Measured properties

[lab-measured] Ti (α, chemical diffusion, for H, 773 to 1097 K): activation energy of diffusion = 52 kJ/mol
[lab-measured] Fe (Fm-3m, fcc, above 1183 K, for C): activation energy of diffusion = 155 kJ/mol